formula & method & defect level above the valence band [eV] \\
\hline
CdS (acceptor, for Cd vacancy) & experiment & 1 \\
Si (double acceptor, second ionisation level, for Ni) & experiment & 0.7 \\
Si (acceptor, for In) & experiment & 0.17 \\
Si (single donor, substitutional Co, for Co) & experiment & 0.4 \\
Ge (acceptor, third of three levels, for Co) & experiment & 0.48 \\
CdTe (acceptor, Cr2+ to Cr1+, optical ionization energy including lattice relaxation, for Cr) & experiment & 1.5 \\
GaAs (acceptor, Ga site, neutral/negative transition, approximate, for Mn) & experiment & 0.1 \\
Si (donor, 0/+, substitutional, for Mn) & experiment & 0.34 \\
Ge (double acceptor, second ionisation level, for Ni) & experiment & 0.44 \\
Si (acceptor, 2.00e17 cm-3 B, for B) & experiment & 0.043 \\
Si (single acceptor, p-type, for NiH2) & experiment & 0.58 \\
GaAs (acceptor, second of two levels, for Li) & experiment & 0.05 \\